- GaAs: band gap (experimental) 1.41 eV
- Si28C15N57 (film, direct, nanocrystalline film, piezoreflectance): band gap (experimental) 4.4 eV
- Ga2O3 (β): band gap (experimental) 5.0 eV
- ZnSiP2 (I-42d, chalcopyrite, pseudodirect, lowest of three valence bands, polarized optical absorption, 77 K): band gap (experimental) 2.15 eV
- Li0.5Pb1.75GeS4 (cubic): band gap (experimental) 1.95 eV
- C (monolayer, graphene): band gap (experimental) 0.0 eV
- Al2O3 (amorphous, film, photoconductivity threshold): band gap (experimental) 6.2 eV
- GaN (P63mc, wurtzite, direct, 4.2 K): band gap (experimental) 3.5 eV
- CuInSe2 (film, electrodeposited, approximate value): band gap (experimental) 1.0 eV
- BaTiO3 (thermal gap from high-temperature equilibrium conductivity (above 600 C), conductivity minimum vs PO2): band gap (experimental) 3.41 eV
- InN (direct, 300 K): band gap (experimental) 0.68 eV
- TiO2 (P42/mnm, rutile, average of electrical conductivity, photoconductivity and optical absorption results): band gap (experimental) 3.05 eV